compound & method & formation enthalpy [kJ/mol] \\
\hline
FeO & experiment & -267.5 \\
KCl (Fm-3m, B1, 298 K) & experiment & -435.7 \\
Nd2O3 (298 K) & experiment & -1783 \\
NaVO3 (monoclinic, 298 K) & experiment & -1147 \\
AgF(H2O)2 & experiment & -801.2 \\
CdSe (α, 298.15 K) & experiment & -142.6 \\
Sr(NO3)2 (298 K) & experiment & -978.2 \\
CNI (298 K) & experiment & 169 \\